Measured properties

By experiment, one obtains for SrZrO3 (theoretical (X-ray) density, alternative report) a density of 5.52 g/cm³.
Measurements on Nb2N (hexagonal, theoretical density) yield a density of 8.31 g/cm³.
Measurements on SrZn(SeO3)2 (monoclinic, calculated from X-ray cell) yield a density of 4.35 g/cm³.
By experiment, one obtains for Mg0.8Fe0.2SiO3 (enstatite (pyroxene)) a density of 3.354 g/cm³.
By experiment, one obtains for Si3N4 a density of 3.24 g/cm³.
By experiment, one obtains for Os (at 273 or 293 K) a density of 22.4 g/cm³.
By experiment, one obtains for La3Ta0.5Ga5.5O14 (P321, langasite type, 298 K) a density of 6.12 g/cm³.
Measurements on BaCl2(H2O)2 (monoclinic, 297 K) yield a density of 3.097 g/cm³.
Measurements on BaTiSi3O9 (benitoite) yield a density of 3.64 g/cm³.
Measurements on NaBrO3 (cubic, 298 K) yield a density of 3.339 g/cm³.
By experiment, one obtains for Ni3(AsO4)2(H2O)8 a density of 3.3 g/cm³.
Measurements on FeCO3 (R-3c, siderite, at STP) yield a density of 3.943 g/cm³.
Measurements on KAlSi3O8 (orthoclase, specific gravity of natural crystal, 298 K) yield a density of 2.6 g/cm³.
Measurements on PbS (galena) yield a density of 7.58 g/cm³.
Measurements on SiO2 (keatite, 298 K) yield a density of 2.503 g/cm³.
Measurements on Tl2CO3 yield a density of 7.1 g/cm³.
Measurements on BaSO4 (Pnma, barite) yield a density of 4.51 g/cm³.
By experiment, one obtains for FeOOH (Cmcm, γ (lepidocrocite)) a density of 4 g/cm³.
Measurements on AlAsO4(H2O)2 (Pbca, mansfieldite) yield a density of 3.08 g/cm³.
By experiment, one obtains for Al2O3 (whisker) a density of 3.97 g/cm³.
Measurements on Cd (P63/mmc, A3, 293 K) yield a density of 8.641 g/cm³.
By experiment, one obtains for S (P2, fibrous sulfur, crystal density) a density of 2.06 g/cm³.
By experiment, one obtains for NaFe9(PO4)6(OH)10(H2O)5 (kidwellite, calculated from X-ray cell) a density of 3.34 g/cm³.
Measurements on H2SeO4 (288 K) yield a density of 2.9508 g/cm³.
Measurements on Ba1.04Cs0.24Ga2.32Ti5.68O16 (ceramic, hollandite, X-ray density, nominal composition) yield a density of 4.744 g/cm³.
By experiment, one obtains for PbTiO3 (tetragonal) a density of 7.9 g/cm³.
Measurements on U3O7 (α) yield a density of 11.41 g/cm³.
By experiment, one obtains for Er (P63/mmc, hcp) a density of 9.058 g/cm³.
By experiment, one obtains for MnCO3 (rhodochrosite, 298 K) a density of 3.7 g/cm³.
By experiment, one obtains for MnFe2O4 (Fd-3m, spinel) a density of 4.8 g/cm³.
By experiment, one obtains for NiSi (orthorhombic, theoretical density) a density of 5.92 g/cm³.
By experiment, one obtains for BeAl2O4 a density of 3.7 g/cm³.